Experimental results

## CdSe (298 K)
Lab-measured results
static permittivity: 10.6

## PbCO3 (at 100 MHz, 298 K)
Lab-measured results
static permittivity: 18.6